- (NH4)2S2O6(H2O)0.5 (298 K): density (experimental) 1.7 g/cm³
- AgBiSe2 (300 K): density (experimental) 8 g/cm³
- Pb4FeSb6S14 (jamesonite): density (experimental) 5.6 g/cm³
- Al3(PO4)2(OH)3(H2O)5 (wavellite, printed as specific gravity): density (experimental) 2.4 g/cm³